compound, source, defect level above the valence band [eV]
"GaAs (acceptor, As site, for Si)", measured, 0.035
"Ge (deep acceptor, for Cu)", measured, 0.3
"GaAs (thermal activation energy, copper-related centre, for Cu)", measured, 0.156
"Si (donor, p-type, from Hall coefficient and resistivity versus temperature, for Au)", measured, 0.35
"Si (donor, tentatively assigned to FeV2 configuration, for divacancy-iron complex)", measured, 0.25
"Ge (acceptor, first ionization, for Cu)", measured, 0.04
"C (Fd-3m, diamond, acceptor, substitutional, for B)", measured, 0.38
"GaP (deep donor, 0/+ transition, O on P site, for O)", measured, 1.452
"Si (acceptor, for Au)", measured, 0.57
"Ge (acceptor, substitutional, singly negative charge state, for Pt)", measured, 0.04
"Si (p-type, irradiated at 25 K and annealed above 180 K, for vacancy-oxygen pair)", measured, 1
"Si (singly positive vacancy state, donor, metastable, negative-U, for vacancy)", measured, 0.05
"Si (band of levels, after plastic deformation, for dislocation)", measured, 0.42
"InSb (for Zn, 12 K)", measured, 0.01
"Si (donor, interstitial, for Ru)", measured, 0.26
"Ge (donor, D+ state, for Co)", measured, 0.09